Laboratory data

Ba (Im-3m, bcc) | experimental | Debye temperature 111 K
Bi (from low-temperature heat capacity, calorimetric) | experimental | Debye temperature 119 K
BN (hexagonal, lattice vibrations along c axis, along c, diffraction) | experimental | Debye temperature 410 K
Be (approximate, Bloch-Grüneisen characteristic temperature, resistivity) | experimental | Debye temperature 1200 K
HfC (per gram-atom basis, average or preferred value, elastic) | experimental | Debye temperature 553 K
Ar (solid, from T^3 range at low temperature, calorimetric) | experimental | Debye temperature 93 K
PrNi5 (hexagonal) | experimental | Debye temperature 230 K
Au (from 77-keV recoil-free fraction of 197Au, 4.2 to 80 K) | experimental | Debye temperature 171 K